Reported measurements

BeO (ceramic, α, hexagonal, about 99% pure) by measurement -> Young's modulus 386 GPa
Mo0.66Re0.34 (Im-3m, bcc, nominal Mo-50Re by weight) by measurement -> Young's modulus 373 GPa
Zr41.25Ti13.75Ni10Cu12.5Be22.5 (amorphous, bulk metallic glass) by measurement -> Young's modulus 93 GPa
Be (polycrystal, hot-pressed industrial grade) by measurement -> Young's modulus 289.6 GPa